## CaTiO3 (approximate value, 298 K)
Measured results
thermal conductivity: 5 W/(m K)

## Ga (orthorhombic, along a, 293 K)
Measured results
thermal conductivity: 88.4 W/(m K)

## SiC (ceramic, α, pressureless sintered, 0.4 wt% B and 0.5 wt% C additives, about 2% porosity, 293 K)
Measured results
thermal conductivity: 110 W/(m K)

## SiO2 (amorphous, vitreous silica, 223 K)
Measured results
thermal conductivity: 1.2 W/(m K)

## Cd (300 K)
Measured results
thermal conductivity: 96.8 W/(m K)

## Sm (rhombohedral, 293 K)
Measured results
thermal conductivity: 13 W/(m K)

## Rh (highest-purity specimen, 500 K)
Measured results
thermal conductivity: 140 W/(m K)

## HfB2 (ceramic, hot-pressed at 2000 °C, no additive, 873 K)
Measured results
thermal conductivity: 79 W/(m K)

## K (Im-3m, bcc, 298 K)
Measured results
thermal conductivity: 102 W/(m K)

## NpO2 (298 K)
Measured results
thermal conductivity: 6.2 W/(m K)

## Zr (2000 K)
Measured results
thermal conductivity: 33.1 W/(m K)

## Cu0.706Zn0.294 (brass, nominal 70Cu-30Zn by weight, 673 K)
Measured results
thermal conductivity: 148 W/(m K)

## BN (polycrystal, hexagonal, pyrolytic BN, textured, along c, 1088 K)
Measured results
thermal conductivity: 2.9 W/(m K)

## MgO (ceramic, bulk density 3.21 g/cm3, not fully dense, 366 K)
Measured results
thermal conductivity: 31.8 W/(m K)

## ZnS (standard grade, 300 K)
Measured results
thermal conductivity: 19 W/(m K)

## Th (1200 K)
Measured results
thermal conductivity: 58.7 W/(m K)